Experimental results

formula	unit cell (measured)
PrOOH (monoclinic)	a = 6.287 Å, b = 3.861 Å, c = 4.397 Å
FeO (Fm-3m, NaCl type)	a = 4.309 Å
Cu2FeSiSe4 (orthorhombic)	a = 7.775 Å, b = 6.731 Å, c = 6.451 Å
FeAsO4(H2O)2 (scorodite)	a = 10.03 Å, b = 10.32 Å, c = 8.92 Å
ZnGa2S4 (tetragonal)	a = 5.29 Å
TiSe (P63/mmc, NiAs type)	a = 3.559 Å, c = 6.22 Å
Ba8Al16Si30 (Pm-3n, type-I clathrate, sample A, 298 K)	a = 10.64 Å
Hf42Rh58 (NbRu type)	a = 4.392 Å, b = 4.306 Å, c = 3.47 Å
AmO2 (Fm-3m, fluorite)	a = 5.374 Å
NbAl3 (I4/mmm, D0_22)	a = 3.845 Å, c = 8.601 Å
ThRh3 (Pm-3m, Cu3Au type)	a = 4.139 Å
MgAg (powder, β', slightly Ag-rich, 17.34 wt% Mg, 295 K)	a = 3.31 Å